According to lab measurements, Th (α, fcc) has a Debye temperature of 168 K.
In the laboratory, Te (hexagonal, low-temperature value) shows a Debye temperature of 139 K.
In the laboratory, Nb0.4Mo0.6 (calorimetric) shows a Debye temperature of 429.4 K.
According to lab measurements, AlAs has a Debye temperature of 446 K.
In the laboratory, Mg0.75Fe0.25Al2O4 (Fd-3m, spinel, elastic) shows a Debye temperature of 788.2 K.
In the laboratory, Rh (Fm-3m, fcc, low-temperature limit, calorimetric) shows a Debye temperature of 500 K.
In the laboratory, Pu (calorimetric, 0 K) shows a Debye temperature of 171 K.
In the laboratory, V (bulk value, listed beside LEED surface values) shows a Debye temperature of 380 K.
According to lab measurements, Si (low-temperature limit, calorimetric) has a Debye temperature of 645 K.
According to lab measurements, Co (low temperature limit) has a Debye temperature of 445 K.
According to lab measurements, Nb0.056Mo0.209Re0.294Ru0.344Rh0.097 (P63/mmc, hcp, calorimetric) has a Debye temperature of 378 K.
According to lab measurements, EuF2 (Fm-3m, fluorite, from Hill average velocities, elastic, 300 K) has a Debye temperature of 287.4 K.
In the laboratory, C (Fd-3m, diamond, approximate, rounded value) shows a Debye temperature of 2000 K.
In the laboratory, Bi (fitted where Cv is about half the Dulong-Petit value, calorimetric) shows a Debye temperature of 120 K.
In the laboratory, Mo (low-temperature value) shows a Debye temperature of 450 K.
According to lab measurements, N2 (solid, from heat capacity near T = half theta, calorimetric) has a Debye temperature of 70 K.
According to lab measurements, SnTe (80 K) has a Debye temperature of 210 K.
In the laboratory, Ti0.98Al0.02 (α, calorimetric) shows a Debye temperature of 403 K.
According to lab measurements, Ge (from measurements near half the Debye temperature) has a Debye temperature of 360 K.
In the laboratory, Mg (at T about half the Debye temperature, calorimetric) shows a Debye temperature of 330 K.
According to lab measurements, Cu (from elastic data via Debye continuum formula, elastic) has a Debye temperature of 332 K.
According to lab measurements, Pb (low-temperature limit (T to 0 K), calorimetric) has a Debye temperature of 105 K.
In the laboratory, Ba8Ga16Ge30 (diffraction) shows a Debye temperature of 275 K.
According to lab measurements, C (Fd-3m, diamond, high-temperature value, at T near Debye temperature, calorimetric) has a Debye temperature of 1960 K.
According to lab measurements, Fe (moderate-temperature value) has a Debye temperature of 420 K.
In the laboratory, RbI shows a Debye temperature of 107.9 K.
In the laboratory, Al (fcc, from low-temperature heat capacity, calorimetric) shows a Debye temperature of 423 K.
In the laboratory, Zr (P63/mmc, hcp) shows a Debye temperature of 260 K.
In the laboratory, Al (Fm-3m, fcc, approximate, calorimetric) shows a Debye temperature of 390 K.
In the laboratory, Cu (Fm-3m, fcc, elastic) shows a Debye temperature of 365 K.
According to lab measurements, Sn (white) has a Debye temperature of 200 K.
According to lab measurements, Fe (Debye-function fit to heat capacity data, calorimetric) has a Debye temperature of 453 K.